## In0.44Pd0.56 (polycrystal, for Pd, 1039 to 1473 K)
Measured results
activation energy of diffusion: 205.5 kJ/mol

## Ni0.751Cr0.229W0.02 (for Fe, 1223 to 1523 K)
Measured results
activation energy of diffusion: 334.9 kJ/mol

## V (for Fe, 1823 to 2088 K)
Measured results
activation energy of diffusion: 357 kJ/mol

## Cu (for Co)
Measured results
activation energy of diffusion: 226 kJ/mol

## Co0.8Fe0.2 (fcc, interdiffusion, for Co-Fe, 1273 to 1673 K)
Measured results
activation energy of diffusion: 218.1 kJ/mol

## Ti (β, low-temperature term of two-exponential fit, for Fe, 1200 to 1900 K)
Measured results
activation energy of diffusion: 126 kJ/mol

## Pd (alpha-phase Pd-D, mean of several studies, for D)
Measured results
activation energy of diffusion: 21.52 kJ/mol

## Fe (Fm-3m, fcc, for Fe)
Measured results
activation energy of diffusion: 286 kJ/mol

## Co (for Mn, 1133 to 1378 K)
Measured results
activation energy of diffusion: 232 kJ/mol

## ZnS (F-43m, sphalerite, representative literature value, for S)
Measured results
activation energy of diffusion: 305 kJ/mol

## SiO2 (amorphous, vitreous silica, Amersil, for O2, 1123 to 1523 K)
Measured results
activation energy of diffusion: 121 kJ/mol

## Au (for Au, 623 to 733 K)
Measured results
activation energy of diffusion: 176.9 kJ/mol

## Al (for V, 751 to 892 K)
Measured results
activation energy of diffusion: 303 kJ/mol

## Fe0.922Si0.078 (for Fe, 1013 to 1373 K)
Measured results
activation energy of diffusion: 244 kJ/mol

## Al0.978Mg0.022 (chemical interdiffusion, for Mg, 668 to 808 K)
Measured results
activation energy of diffusion: 146 kJ/mol

## NbNi3 (for Ni, 1363 to 1643 K)
Measured results
activation energy of diffusion: 304.8 kJ/mol

## W (for Cr, 1909 to 2658 K)
Measured results
activation energy of diffusion: 546 kJ/mol

## Ti (beta, second of two exponential terms, for Co, 1183 to 1923 K)
Measured results
activation energy of diffusion: 220 kJ/mol

## Al (for Na, 463 to 543 K)
Measured results
activation energy of diffusion: 98.4 kJ/mol

## SiO2 (tridymite, listed as oxygen permeation, for O, 1343 to 1553 K)
Measured results
activation energy of diffusion: 195 kJ/mol

## Co (low-temperature term of two-exponential fit; ferromagnetic Q(1+0.032s^2), for Co, 923 to 1743 K)
Measured results
activation energy of diffusion: 270 kJ/mol

## Bi2Te3 (for Cu, along c, 473 to 773 K)
Measured results
activation energy of diffusion: 77.2 kJ/mol

## LiFePO4 (Pnma, olivine, for Li, 283 to 323 K)
Measured results
activation energy of diffusion: 35 kJ/mol

## Co0.89Ni0.11 (polycrystal, ferromagnetic region, for Co, 1137 to 1321 K)
Measured results
activation energy of diffusion: 280.9 kJ/mol